Measured properties

- Ta (Im-3m, bcc, self-diffusion, for Ta): activation energy of diffusion (measured) 4.1 eV
- Fe0.485Al0.515 (B2, single-exponential fit, for Fe): activation energy of diffusion (measured) 3.4 eV
- CdTe (saturated Te vapour, for Mn, 773 to 1073 K): activation energy of diffusion (measured) 2.4 eV
- ZnS (for Cu, 673 to 1073 K): activation energy of diffusion (measured) 1 eV
- ZnS (depends on firing atmosphere, for S): activation energy of diffusion (measured) 3.1 eV
- Si (for Zn, 1373 to 1573 K): activation energy of diffusion (measured) 1.6 eV
- Fe (austenite, fcc, interstitial solute, for C): activation energy of diffusion (measured) 1.5 eV
- CeO2 (bulk cation interdiffusion in Gd2O3/CeO2 couple, for Gd): activation energy of diffusion (measured) 2.3 eV